Experimental results

Experiment gives Ag2ZnGeS4 (powder) a band gap of 2.5 eV.
Experiments find that CdSe (direct, bulk) has a band gap of 1.8 eV.
Experiments find that ZnS (F-43m, zincblende, direct, 300 K) has a band gap of 3.7 eV.
Experiment gives GaP (indirect, Gamma-X) a band gap of 2.4 eV.
Experiment gives HgGa2S4 (I-4, defect chalcopyrite, 298 K) a band gap of 2.8 eV.
Experiment gives Cu3AsS4 (298 K) a band gap of 1.2 eV.
Experiment gives Pb2P2Se6 a band gap of 1.9 eV.
Experiment gives Tl9BiSe6 (polycrystal, thermal gap from fit to hole concentration, 160-340 K, Hall carrier concentration) a band gap of 0.5 eV.
Experiment gives FeSi2 (β, indirect, optical measurements, 298 K) a band gap of 0.8 eV.
Experiment gives SiC (P63mc, 4H, at low temperature) a band gap of 3.3 eV.
Experiments find that In2O3 (bixbyite, approximate, at zone centre, ARPES) has a band gap of 2.7 eV.
Experiment gives SiC (F-43m, 3C, low temperature (5 K or below), exciton gap plus exciton binding energy) a band gap of 2.4 eV.